Values from experiment

Task: give the experimental result for La2C2.70 (I-43d, Pu2C3 type).
Answer: superconducting temperature 11 K

Task: give the experimental result for Ti0.405Zr0.595 (P63/mmc, α (hcp)).
Answer: superconducting temperature 1.08 K

Q: What superconducting temperature has been measured for Al (film, thin film bolometer thermometer, above bulk value)?
A: 1.4 K.

Task: give the experimental result for Nb2Pd0.81S5 (zero resistivity).
Answer: superconducting temperature 6.5 K